Hg (R-3m, A10, hexagonal axes, 227 K) by measurement -> unit cell a = 3.467 Å
Li4UF8 (orthorhombic) by measurement -> unit cell a = 9.96 Å, b = 9.883 Å, c = 5.986 Å
Ca2(BN2)Cl (orthorhombic) by measurement -> unit cell b = 3.903 Å
La0.35Pr0.35Ca0.3MnO3 (film, tetragonally distorted perovskite, perovskite subcell (c/2), strained 300 nm film on LaAlO3) by measurement -> unit cell c = 3.869 Å
Li3PO4 (lithiophosphate) by measurement -> unit cell a = 6.116 Å, b = 5.234 Å, c = 4.845 Å
FeSO4(H2O) (szomolnokite) by measurement -> unit cell a = 7.123 Å
KY(SeO3)2 by measurement -> unit cell a = 13.384 Å, b = 5.703 Å, c = 8.676 Å
CaMgB6O11(H2O)11 (inderborite) by measurement -> unit cell a = 19.11 Å, b = 7.46 Å, c = 12.22 Å
Na2Mg3Al2Si8O22(OH)2 (glaucophane I) by measurement -> unit cell c = 5.27 Å
WC0.973 (α, hexagonal) by measurement -> unit cell a = 2.906 Å, c = 2.825 Å
Bi2Sr2Nd1.64Ce0.36Cu2O10 (P4/nmm) by measurement -> unit cell a = 3.881 Å, c = 17.93 Å
WC (Fm-3m, γ, cubic B1) by measurement -> unit cell a = 4.266 Å
Yb6WO12 (R-3) by measurement -> unit cell a = 9.64 Å, c = 9.188 Å
Co3N (L'3, subcell of superstructure) by measurement -> unit cell a = 2.66 Å, c = 4.35 Å
LaMn0.95Zn0.05O3 (R-3c, polycrystal, trigonal R-3c) by measurement -> unit cell a = 5.541 Å, c = 13.365 Å
GaSb (F-43m, zincblende) by measurement -> unit cell a = 6.105 Å
ZnO (F-43m, zinc blende) by measurement -> unit cell a = 4.463 Å
NaSbF3NO3(H2O) (orthorhombic) by measurement -> unit cell a = 18.18 Å, b = 11.505 Å, c = 5.66 Å
MgSiO3 (enstatite (orthorhombic)) by measurement -> unit cell a = 18.23 Å, b = 8.814 Å, c = 5.178 Å
ZnO by measurement -> unit cell a = 3.257 Å, c = 5.213 Å
TiH1.90 (face-centred cubic) by measurement -> unit cell a = 4.434 Å
Mo2N (fcc, 298 K) by measurement -> unit cell a = 4.16 Å
CsNH2 (P4/nmm, tetragonal) by measurement -> unit cell a = 5.641 Å, c = 4.194 Å
Cu3AsS4 (enargite) by measurement -> unit cell a = 6.426 Å, b = 7.422 Å, c = 6.144 Å
PtSb2 (Pa-3) by measurement -> unit cell a = 6.428 Å
Zn3BPO7 (β, hexagonal) by measurement -> unit cell a = 8.439 Å
NH4ZnPO4 (hexagonal) by measurement -> unit cell a = 10.67 Å, c = 8.69 Å
GaPO4 (P3121, α-quartz structure, 373 K) by measurement -> unit cell a = 4.897 Å, c = 11.021 Å
ZrPt3 (hexagonal) by measurement -> unit cell a = 5.644 Å, c = 9.229 Å
NiSe (film, primitive cubic, formed by annealing at 250 C) by measurement -> unit cell a = 4.3 Å
Dy2Co7H6.4 by measurement -> unit cell a = 5.169 Å, c = 38.314 Å
Al7N5O3 (21R) by measurement -> unit cell c = 57.204 Å